Reported measurements

## ZnS (ceramic, polycrystal average computed from measured single-crystal data, 293 K)
Lab-measured results
Poisson's ratio: 0.31

## Al2O3 (ceramic, 99.5 wt% commercial sintered alumina, specific density 3.89)
Lab-measured results
Poisson's ratio: 0.22